Measured properties

composition	density (measured) [g/cm³]
Cu2SO3(H2O) (hexagonal, white form, 288 K)	3.83
Mg (hex)	1.74
HBO2 (I, cubic)	2.486
CsI (CsCl type)	4.51